When InP (F-43m, zincblende, 298 K) is measured, the thermal conductivity is 0.93 W/(cm K).

Researchers measured Pt0.7472Ir0.2528 (polycrystal, annealed) and found that its thermal conductivity is 0.164 W/(cm K).

Researchers measured C (graphite, pyrolytic, perpendicular to layer planes, along c, 298.2 K) and found that its thermal conductivity is 0.0573 W/(cm K).

Researchers measured Zn (purity at least 99.9%, 6 K) and found that its thermal conductivity is 78 W/(cm K).

Researchers measured Ag (at least 99.9% pure, 1200 K) and found that its thermal conductivity is 3.58 W/(cm K).

Researchers measured WC (specimen found broken after test, 2375.4 K) and found that its thermal conductivity is 0.498 W/(cm K).

Researchers measured Au (700 K) and found that its thermal conductivity is 2.98 W/(cm K).

When C (Fd-3m, diamond, natural type IIa, 293 K) is measured, the thermal conductivity is 26 W/(cm K).

When Ag (solid at its freezing point, 1235 K) is measured, the thermal conductivity is 3.55 W/(cm K).

When BeO (ceramic, 98% purity) is measured, the thermal conductivity is 2.5 W/(cm K).

Researchers measured C (P63/mmc, graphite, along c) and found that its thermal conductivity is 0.03 W/(cm K).

When Al2O3 (sapphire, 50 K) is measured, the thermal conductivity is 60 W/(cm K).